Task: give the experimental result for Fe2.5V7.5O16 (P63mc, nolanite, approximate mineral formula).
Answer: unit cell a = 5.854 Å, c = 9.295 Å

Task: give the experimental result for RbMnF4 (monoclinic, 298 K).
Answer: unit cell c = 6.047 Å

Q: What unit cell has been measured for EuF3 (powder, YF3 type)?
A: a = 6.619 Å, b = 7.018 Å, c = 4.396 Å.

Q: What unit cell has been measured for NH4Mn0.25Zn0.75F3 (NH4MnF3-NH4ZnF3 solid solution series)?
A: a = 4.158 Å.

Task: give the experimental result for Li0.02(K0.45Na0.55)0.98NbO3 (ceramic, orthorhombic perovskite, with 0.5 wt% ZnO sintering aid, Bmm2 setting).
Answer: unit cell a = 5.661 Å, b = 3.938 Å, c = 5.628 Å

Q: What unit cell has been measured for Rh(NH3)5Cl3?
A: a = 13.4 Å.

Task: give the experimental result for H2SeO4 (orthorhombic).
Answer: unit cell a = 8.17 Å, b = 8.52 Å, c = 4.61 Å

Q: What unit cell has been measured for CuInS2 (I-42d, chalcopyrite)?
A: a = 5.52 Å, c = 11.06 Å.

Q: What unit cell has been measured for Co(NH3)6(BF4)3?
A: a = 11.23 Å.

Task: give the experimental result for MnSn(SO4)3 (powder, rhombohedral).
Answer: unit cell a = 8.274 Å, c = 23.197 Å

Task: give the experimental result for Co2CrGa (Fm-3m, L2_1).
Answer: unit cell a = 5.805 Å

Q: What unit cell has been measured for Gd2Fe17 (P63/mmc, Th2Ni17 type)?
A: a = 8.496 Å, c = 8.345 Å.

Task: give the experimental result for EuSi2 (I41/amd, α-ThSi2 type).
Answer: unit cell a = 4.297 Å, c = 13.704 Å

Q: What unit cell has been measured for CeC2 (I4/mmm, C11, CaC2 type)?
A: a = 3.87 Å, c = 6.48 Å.

Task: give the experimental result for SmF3 (orthorhombic YF3 type).
Answer: unit cell a = 6.669 Å, b = 7.059 Å, c = 4.405 Å

Q: What unit cell has been measured for SnSe (orthorhombic)?
A: a = 11.42 Å, b = 4.19 Å, c = 4.46 Å.

Task: give the experimental result for Mn (Im-3m, δ, phase stable above 1410 K).
Answer: unit cell a = 3.08 Å

Task: give the experimental result for Sr2UO5 (monoclinic).
Answer: unit cell a = 8.104 Å, b = 5.661 Å, c = 11.918 Å

Q: What unit cell has been measured for K2Cr3Cl2F6?
A: a = 6.726 Å, b = 11.157 Å, c = 7.391 Å.

Task: give the experimental result for V0.968O0.032 (Im-3m, bcc α solid solution, oxygen solubility limit, interstitial oxygen).
Answer: unit cell a = 3.049 Å

Q: What unit cell has been measured for PbNb2O6 (orthorhombic, ferroelectric phase, 298 K)?
A: a = 17.51 Å, b = 17.81 Å.

Task: give the experimental result for Rb4GeP4S12 (monoclinic).
Answer: unit cell a = 12.322 Å, b = 8.046 Å, c = 23.574 Å

Task: give the experimental result for BaCeSn2Se6 (orthorhombic).
Answer: unit cell a = 4.191 Å, b = 20.749 Å, c = 12.406 Å

Q: What unit cell has been measured for NbSe2 (4Hd, sample labelled 950 °C, probably preparation temperature)?
A: a = 3.48 Å, c = 25.45 Å.

Q: What unit cell has been measured for DyCo12B6 (R-3m, SrNi12B6 type, 298 K)?
A: c = 7.451 Å.

Q: What unit cell has been measured for TlBa2CuO5 (P4/mmm, 1201)?
A: a = 3.85 Å, c = 9.54 Å.

Task: give the experimental result for CrOCl (FeOCl type, 78 K).
Answer: unit cell a = 3.852 Å, b = 7.714 Å, c = 3.163 Å

Q: What unit cell has been measured for TmTi2Ga4 (I4/mmm, YbMo2Al4 type)?
A: a = 6.657 Å, c = 5.467 Å.

Q: What unit cell has been measured for W2C (hexagonal)?
A: a = 3 Å, c = 4.7 Å.

Task: give the experimental result for AgCrSnS4 (polycrystal, cubic).
Answer: unit cell a = 10.44 Å

Q: What unit cell has been measured for Bi2Sr2CaCu2O8 (tetragonal 2212)?
A: c = 30.6 Å.

Q: What unit cell has been measured for Ga15Pu2?
A: a = 6.206 Å, c = 8.332 Å.